RhGe4 has no band gap: it is a metal. The band gap in AgGaGe2Se6 amounts to 2.15 eV. Sr2CdGe2OS6 is a wide-gap material. Its band gap is approximately 3.13 eV. GeFe2O4 is a semiconductor whose band gap is about 2.3 eV.